Task: give the experimental result for Fe84B16 (amorphous, 5 K).
Answer: saturation moment per atom 1.71 μB

Task: give the experimental result for CoFe2O4 (Fd-3m, spinel, 0 K).
Answer: saturation moment per atom 0.524 μB

Q: What saturation moment per atom has been measured for Mn2Sb (P4/nmm, Cu2Sb type)?
A: 0.58 μB.

Task: give the experimental result for Ni0.892Zn0.108.
Answer: saturation moment per atom 0.37 μB

Task: give the experimental result for GdCo1.65Al0.35 (Fd-3m, C15).
Answer: saturation moment per atom 2.03 μB

Task: give the experimental result for Mn2SnO4 (spinel, 0 K).
Answer: saturation moment per atom 0.05 μB

Task: give the experimental result for UCoGe (approximate value).
Answer: saturation moment per atom 0.017 μB

Task: give the experimental result for Fe (saturation, extrapolated to 0 K).
Answer: saturation moment per atom 2.221 μB

Q: What saturation moment per atom has been measured for MnBi (P63/mmc, NiAs type, 0 K)?
A: 1.98 μB.

Task: give the experimental result for Ni41Co9Mn31.5Ga18.5 (martensite, spontaneous moment from magnetization).
Answer: saturation moment per atom 0.435 μB

Q: What saturation moment per atom has been measured for Fe (0 K)?
A: 2.216 μB.

Task: give the experimental result for Co2MnAl (B2/L21, spontaneous magnetisation at 4.2 or 5 K).
Answer: saturation moment per atom 1 μB

Q: What saturation moment per atom has been measured for NiFe0.5Cr1.5O4 (per formula unit, saturation at 0 K)?
A: 0.057 μB.

Q: What saturation moment per atom has been measured for Sr2Fe0.92V0.08MoO6 (polycrystal, extrapolated to 1/H = 0; partial B-site antisite disorder, 5 K)?
A: 0.288 μB.

Task: give the experimental result for Fe (Im-3m, film, bcc, 0.6 nm film on W(110), W capped, 298 K).
Answer: saturation moment per atom 1.8 μB

Task: give the experimental result for MnGaGe (P4/nmm, Cu2Sb type).
Answer: saturation moment per atom 0.553 μB